## Na12Mg7(SO4)13(H2O)15 (R-3, löweite)
Experimental results
unit cell: a = 18.866 Å, c = 13.434 Å

## Ho (P63/mmc, polycrystal, hcp, 293 K)
Experimental results
unit cell: c = 5.613 Å

## UAlNi (P-62m, Fe2P type)
Experimental results
unit cell: a = 6.753 Å

## YBa2Cu2.85Fe0.15O6.92 (ceramic, 123, tetragonal)
Experimental results
unit cell: a = 3.87 Å, c = 11.696 Å

## Pb6CrCl6O6(H2O)2 (R-3, yedlinite)
Experimental results
unit cell: a = 12.868 Å, c = 9.821 Å

## Se (monoclinic)
Experimental results
unit cell: a = 9.01 Å

## Rb(V3O3.14)(P2O7)2
Experimental results
unit cell: a = 13.651 Å, c = 7.289 Å

## Tm2Ni9Ga8 (R-3m, Th2Zn17 type)
Experimental results
unit cell: a = 8.707 Å, c = 12.072 Å

## Fe0.755Pt0.245 (cF4)
Experimental results
unit cell: a = 3.76 Å

## LaZn (Pm-3m, B2)
Experimental results
unit cell: a = 3.76 Å

## YbNi7B3 (I41/amd, 298 K)
Experimental results
unit cell: a = 7.647 Å

## Y3Si3O10OH
Experimental results
unit cell: a = 10.343 Å

## NaNbO3 (monoclinic perovskite, 113 K)
Experimental results
unit cell: a = 5.564 Å, b = 5.548 Å, c = 7.812 Å

## TlI (Pm-3m, CsCl type)
Experimental results
unit cell: a = 4.198 Å

## NdK(PO3)4 (type III)
Experimental results
unit cell: a = 8.008 Å, b = 8.438 Å, c = 7.28 Å

## HfP (hexagonal)
Experimental results
unit cell: a = 3.65 Å, c = 12.37 Å

## TiZn2O4 (Fd-3m, H1_1 (spinel type))
Experimental results
unit cell: a = 8.45 Å

## RhTaO4 (P42/mnm, rutile type)
Experimental results
unit cell: a = 4.693 Å, c = 3.026 Å

## Ca(UO2)2(PO4)2(H2O)2 (meta-autunite (8 A hydrate), orthorhombic)
Experimental results
unit cell: a = 6.551 Å, b = 7.053 Å, c = 8.164 Å

## TiO2 (I41/amd, anatase)
Experimental results
unit cell: c = 9.53 Å

## HfSe2 (octahedral)
Experimental results
unit cell: a = 3.748 Å, c = 6.159 Å

## Zr0.5Hf0.5MgMo3O12 (powder, orthorhombic, 298 K)
Experimental results
unit cell: a = 9.575 Å, b = 9.494 Å, c = 13.188 Å

## BiF3 (Fm-3m, BiF3 type)
Experimental results
unit cell: a = 5.853 Å

## Pb4Ca4Na2(PO4)6 (P63/m, apatite)
Experimental results
unit cell: a = 9.595 Å, c = 7.025 Å